Measured properties

Ta (Im-3m, bcc, 298 K) | measured | elastic constant C11 267 GPa